Measured properties

Researchers measured W (polycrystal, wire or filament) and found that its melting point is 3410 °C.
When Yb2GeSe4 (incongruent) is measured, the melting point is 1000 °C.
When HfO2 (cubic) is measured, the melting point is 2812 °C.
Researchers measured Na3AlF6 (cryolite) and found that its melting point is 1006 °C.
When KSr2Br5 (congruent) is measured, the melting point is 570 °C.
When GeAs2 is measured, the melting point is 732 °C.
Researchers measured USi (Pnma, FeB type, incongruent, forms peritectically) and found that its melting point is 1570 °C.
When Ni3Si (β3 (GePt3 type), incongruent) is measured, the melting point is 1170 °C.
When ZrC (approximate) is measured, the melting point is 3530 °C.
When Sc2SrO4 (orthorhombic) is measured, the melting point is 2120 °C.
Researchers measured CuCl2 and found that its melting point is 598 °C.
When KCl (sylvite) is measured, the melting point is 772 °C.
When EuCl2 is measured, the melting point is 854 °C.
When SbF3 (approximate value) is measured, the melting point is 290 °C.
When K0.45Na0.55CN (solid solution at melting minimum) is measured, the melting point is 500 °C.
Researchers measured ZnCl2 and found that its melting point is 315 °C.
Researchers measured Bi4Si3O12 (congruent) and found that its melting point is 1020 °C.
When NpF6 (orthorhombic) is measured, the melting point is 53 °C.
When PuAl2 is measured, the melting point is 1480 °C.
When LiB(OH)4(H2O)6 (hydrate) is measured, the melting point is 47 °C.
Researchers measured Nb0.99Zr0.01 and found that its melting point is 2399 °C.
Researchers measured Rb (bcc) and found that its melting point is 39 °C.
When I2 is measured, the melting point is 115 °C.
When UCu5 (incongruent (peritectic)) is measured, the melting point is 1052 °C.